Reported measurements

According to lab measurements, LiAlSiO4 (ceramic, β-eucryptite, sample Li5, 298 to 673 K) has a linear thermal expansion coefficient of -6.7 10⁻⁶/K. In the laboratory, Mo2C (hexagonal) shows a linear thermal expansion coefficient of 6.7 10⁻⁶/K. In the laboratory, La0.7Sr0.3Mn0.7Cr0.3O3 shows a linear thermal expansion coefficient of 14.5 10⁻⁶/K. In the laboratory, Pb (fcc, 294 K) shows a linear thermal expansion coefficient of 29.5 10⁻⁶/K. In the laboratory, Sm2O3 (B form, 298 to 773 K) shows a linear thermal expansion coefficient of 9.06 10⁻⁶/K. In the laboratory, Be (P63/mmc, polycrystal, hcp, approximate, 298 K) shows a linear thermal expansion coefficient of 10 10⁻⁶/K. According to lab measurements, V (673 K) has a linear thermal expansion coefficient of 10 10⁻⁶/K. In the laboratory, NaCl (1000 K) shows a linear thermal expansion coefficient of 69.5 10⁻⁶/K. According to lab measurements, SiO2 (amorphous, fused silica, 298 K) has a linear thermal expansion coefficient of 0.5 10⁻⁶/K. According to lab measurements, LiTaO3 (above the Curie temperature, along a) has a linear thermal expansion coefficient of 21 10⁻⁶/K. In the laboratory, Y (300 K) shows a linear thermal expansion coefficient of 11.3 10⁻⁶/K. In the laboratory, WB (tetragonal) shows a linear thermal expansion coefficient of 6.9 10⁻⁶/K. According to lab measurements, Al2O3 (ceramic, hexagonal-rhombohedral, 323 to 673 K) has a linear thermal expansion coefficient of 7.5 10⁻⁶/K. In the laboratory, BeO (ceramic, 298 to 673 K) shows a linear thermal expansion coefficient of 7.2 10⁻⁶/K. According to lab measurements, C (Fd-3m, diamond, 193 K) has a linear thermal expansion coefficient of 0.4 10⁻⁶/K. According to lab measurements, WO3 (P4/nmm, tetragonal, along c, 1043 to 1223 K) has a linear thermal expansion coefficient of 7.1 10⁻⁶/K. According to lab measurements, Ni (663 K) has a linear thermal expansion coefficient of 15 10⁻⁶/K. According to lab measurements, Ag (273 K) has a linear thermal expansion coefficient of 18.62 10⁻⁶/K. According to lab measurements, CeO2 (ceramic, typical insulator ceramic, 298 to 573 K) has a linear thermal expansion coefficient of 10 10⁻⁶/K. In the laboratory, TiC (cubic) shows a linear thermal expansion coefficient of 7.2 10⁻⁶/K. According to lab measurements, PbTiO3 (mean over range, average for anisotropic material, 373 to 873 K) has a linear thermal expansion coefficient of -5.4 10⁻⁶/K. According to lab measurements, NiPt(CN)6 (powder, Prussian Blue analogue, 100 to 400 K) has a linear thermal expansion coefficient of -1.02 10⁻⁶/K. According to lab measurements, GaN (hexagonal, along c) has a linear thermal expansion coefficient of 3.2 10⁻⁶/K. In the laboratory, Al2O3 (R-3c, ceramic, α, dense ceramic, probably mean from room temperature, 1973 K) shows a linear thermal expansion coefficient of 9.06 10⁻⁶/K.